Ti0.9V0.1 (polycrystal, for U, 1173 to 1673 K) | measured | diffusion prefactor D0 0.063 cm²/s
KCl (for K, 800 to 950 K) | measured | diffusion prefactor D0 137 cm²/s
NbC (for Nb) | measured | diffusion prefactor D0 0.11 cm²/s
Si (amorphous, film, a-Si:H, 12 at.% H, p-type, 1e-3 B2H6/SiH4 in gas, corrected to 1000 A diffusion distance, for H) | measured | diffusion prefactor D0 0.9 cm²/s
InAs (for S) | measured | diffusion prefactor D0 6.8 cm²/s
PbSe (doped with 0.5 mol% Ag2Se, p-type, for Pb, 673 to 1073 K) | measured | diffusion prefactor D0 4.41e-07 cm²/s
Ni (for P) | measured | diffusion prefactor D0 4900 cm²/s
SnO2 (film, chemical (ambipolar) diffusion, below 700 K, for O) | measured | diffusion prefactor D0 7.6e-08 cm²/s